Experimental results

- CaMgSi2O6 (diopside, 298 K): density (experimental) 3.289 g/cm³
- Hg4GeS6 (low-temperature, monoclinic): density (experimental) 6.9 g/cm³
- Al15Mn3Si2 (Pm-3, cubic α(MnSi)): density (experimental) 3.55 g/cm³
- Bi2S3 (Pnma, bismuthinite, from unit cell): density (experimental) 6.806 g/cm³
- NaNO3 (nitratine): density (experimental) 2.2 g/cm³
- KFe2(PO4)2(OH)(H2O)2 (P21/c, leucophosphite, measured specific gravity): density (experimental) 2.948 g/cm³
- CuInS2 (I-42d, chalcopyrite, 298 K): density (experimental) 4.74 g/cm³
- Mg3Si2O5(OH)4 (serpentine, from specific gravity): density (experimental) 2.5 g/cm³
- ZnS (F-43m, sphalerite, natural crystal, 0.15 wt% Fe): density (experimental) 4.09 g/cm³
- KCr(SO4)2(H2O)12 (cubic alum): density (experimental) 1.83 g/cm³
- Ag2ZnSiS4 (monoclinic, calculated from X-ray cell): density (experimental) 4.366 g/cm³
- CeC2 (I4/mmm, CaC2 type): density (experimental) 5.59 g/cm³
- SrSe (cubic): density (experimental) 4.54 g/cm³
- PbI2 (specific gravity): density (experimental) 6.12 g/cm³
- Pb4(CO3)Cl6(H2O) (barstowite, measured specific gravity): density (experimental) 5.71 g/cm³
- Rb2Sn4S9 (orthorhombic, calculated from unit cell): density (experimental) 3.387 g/cm³
- Pu (β, in the phase's stability range above 120 C): density (experimental) 17.8 g/cm³
- Lu2O3 (powder): density (experimental) 9.4 g/cm³
- Cs2S2O6 (hexagonal, 293 K): density (experimental) 3.503 g/cm³
- Tl (one of several solid forms): density (experimental) 11.8 g/cm³
- FeAl2(SO4)4(H2O)22 (P2/m, halotrichite): density (experimental) 1.895 g/cm³
- AuCl3: density (experimental) 4.67 g/cm³
- SiO2 (quartz, smoky quartz, specific gravity): density (experimental) 2.6 g/cm³
- V3O7 (macroscopic density): density (experimental) 3.46 g/cm³
- Ba2Mg2Fe12O22 (Y-type, X-ray density): density (experimental) 5.14 g/cm³
- CaMg(UO2)(CO3)3(H2O)12 (P21/m, swartzite): density (experimental) 2.3 g/cm³
- BaPdF4 (I4/mcm, KBrF4 type): density (experimental) 5.16 g/cm³
- Fe(PO3)3 (amorphous, melt-quenched glass): density (experimental) 2.8 g/cm³
- KAl(NH2)4 (α, orthorhombic, calculated from X-ray cell): density (experimental) 1.47 g/cm³
- FeO (wüstite): density (experimental) 5.9 g/cm³
- Rb2S5 (rhombic, 288 K): density (experimental) 2.618 g/cm³
- Eu2Si2O7 (powder, type F (triclinic), 293 K): density (experimental) 5.3 g/cm³